formula & method & melting point [°C] \\
\hline
NdB66 (YB66 type, incongruent) & experiment & 2150 \\
CaSiO3 (congruent) & experiment & 1550 \\
KPF6 (melts with partial decomposition) & experiment & 575 \\
MnB (orthorhombic) & experiment & 1890 \\
MnS (Fm-3m, alabandite (B1)) & experiment & 1620 \\
XeOF4 (solid) & experiment & -46 \\
Cs2ZrCl6 & experiment & 809 \\
CdSnS3 (incongruent) & experiment & 685 \\
H2Te & experiment & -46 \\
Ga0.47In0.53As (approximate) & experiment & 1100 \\
Rb3Bi2Br9 (incongruent) & experiment & 520 \\
SrPb (incongruent (peritectic)) & experiment & 900 \\
Cr3Pt & experiment & 1500 \\
Al2O3 (fiber, >99 wt% Al2O3) & experiment & 2040 \\
Pt & experiment & 1780 \\
SrBr2 (tetragonal) & experiment & 643 \\
Pt5Hf & experiment & 2180 \\
CsCr(SO4)2(H2O)12 & experiment & 116 \\
TlPb2Cl5 & experiment & 427 \\
Li3HfF7 & experiment & 690 \\
HI & experiment & -51 \\
TiO2 (P42/mnm, rutile, approximate) & experiment & 1850 \\
Na3AlF6 (cryolite) & experiment & 998 \\
Sb2S3 & experiment & 547 \\